For Ba₅Nb₄O₁₅, the bandgap is 3.8 eV.

Nb₂Ru₃ is a metallic conductor, and has no bandgap.